Laboratory data

[lab-measured] P (black phosphorus, orthorhombic, direct, bulk): band gap = 0.3 eV
[lab-measured] Bi2Te3 (R-3m, trigonal): band gap = 0.16 eV
[lab-measured] C (diamond): band gap = 5.39 eV
[lab-measured] Ga2O3 (C2/m, β, quasi-direct): band gap = 4.85 eV
[lab-measured] BaS (Fm-3m, rock salt): band gap = 3.8 eV
[lab-measured] Te (bulk): band gap = 0.33 eV
[lab-measured] Sc2O3: band gap = 5.4 eV
[lab-measured] GaP (zincblende, indirect, T up to about 10 K, 10 K): band gap = 2.35 eV